{"formula": "K2Ni4(PO4)2(P2O7)", "source": "measured", "unit cell": "a = 10.304 Å, b = 13.682 Å, c = 18.139 Å"}
{"formula": "CaSO4(H2O)0.5 (powder, bassanite, deuterated, 298 K)", "source": "measured", "unit cell": "a = 12.029 Å"}
{"formula": "AuCN (hexagonal)", "source": "measured", "unit cell": "a = 3.4 Å, c = 5.09 Å"}
{"formula": "Fe2O3 (R-3c, hematite)", "source": "measured", "unit cell": "a = 5.035 Å, c = 13.824 Å"}
{"formula": "Cd6Sm (Im-3, 1/1 approximant, Tsai-type)", "source": "measured", "unit cell": "a = 15.589 Å"}
{"formula": "CrTaO4 (P42/mnm, rutile type)", "source": "measured", "unit cell": "a = 4.62 Å, c = 3.01 Å"}
{"formula": "Gd2Fe14B (tetragonal)", "source": "measured", "unit cell": "a = 8.758 Å, c = 12.078 Å"}
{"formula": "Mo6Se8 (rhombohedral Chevrel phase)", "source": "measured", "unit cell": "a = 9.567 Å, c = 11.176 Å"}
{"formula": "Cu7.1SiS5.1I0.9 (cubic)", "source": "measured", "unit cell": "a = 9.93 Å"}
{"formula": "Th2Se5 (P42/nmc, tetragonal)", "source": "measured", "unit cell": "a = 5.629 Å"}
{"formula": "CsCrO3F (I41/a, scheelite)", "source": "measured", "unit cell": "a = 5.712 Å, c = 14.5 Å"}
{"formula": "Ba(Ba0.5Ta0.5)O2.75 (Fm-3m, (NH4)3FeF6 structure (ordered perovskite))", "source": "measured", "unit cell": "a = 8.69 Å"}
{"formula": "SnNb3S6 (hexagonal, Sn-intercalated NbS2)", "source": "measured", "unit cell": "c = 14.394 Å"}
{"formula": "KSn5Bi5Se13 (monoclinic)", "source": "measured", "unit cell": "a = 13.879 Å, b = 4.205 Å, c = 23.363 Å"}
{"formula": "TaN0.1 (Im-3m, cubic)", "source": "measured", "unit cell": "a = 3.369 Å"}
{"formula": "ZrSe2 (hexagonal)", "source": "measured", "unit cell": "a = 3.774 Å, c = 6.131 Å"}
{"formula": "Ag2MnSnS4 (orthorhombic)", "source": "measured", "unit cell": "b = 6.941 Å"}
{"formula": "TbN (Fm-3m, NaCl type)", "source": "measured", "unit cell": "a = 4.936 Å"}
{"formula": "ZrSiO4 (I41/amd, zircon, natural lunar, pink)", "source": "measured", "unit cell": "a = 6.616 Å"}
{"formula": "CaO (powder, cubic, 298 K)", "source": "measured", "unit cell": "a = 4.81 Å"}
{"formula": "SbSBr (SbSI type)", "source": "measured", "unit cell": "a = 8.2 Å, b = 3.95 Å, c = 9.7 Å"}
{"formula": "FePd(CN)6(H2O) (cubic Prussian Blue type)", "source": "measured", "unit cell": "a = 10.61 Å"}
{"formula": "Sn1.11S (film, herzenbergite, orthorhombic, Pbnm setting; film heated at 300 C, Sn/S by EDX)", "source": "measured", "unit cell": "a = 4.324 Å, b = 11.236 Å, c = 3.986 Å"}
{"formula": "Cr2BeO4 (orthorhombic Pbnm)", "source": "measured", "unit cell": "a = 4.555 Å, b = 9.792 Å, c = 5.663 Å"}
{"formula": "PbMoO4 (I41/a, tetragonal)", "source": "measured", "unit cell": "a = 5.436 Å"}
{"formula": "Sr2CoNbO6 (I4/m, double perovskite)", "source": "measured", "unit cell": "a = 5.585 Å, c = 7.907 Å"}
{"formula": "Cu (film, in cold-sprayed Cu-Zn coating, 270 C air)", "source": "measured", "unit cell": "a = 3.619 Å"}
{"formula": "Ni3(VO4)2", "source": "measured", "unit cell": "a = 5.906 Å, b = 11.38 Å, c = 8.24 Å"}
{"formula": "Sr10(PO4)4(SO4)(SiO4)F2 (P63/m, apatite)", "source": "measured", "unit cell": "a = 9.744 Å, c = 7.305 Å"}
{"formula": "SmSeF (P4/nmm, PbFCl type)", "source": "measured", "unit cell": "a = 3.97 Å, c = 7.1 Å"}
{"formula": "InP3 (R-3m)", "source": "measured", "unit cell": "a = 7.449 Å, c = 9.885 Å"}
{"formula": "Al4Ta3O13(OH) (P6/m, simpsonite)", "source": "measured", "unit cell": "a = 7.377 Å, c = 4.514 Å"}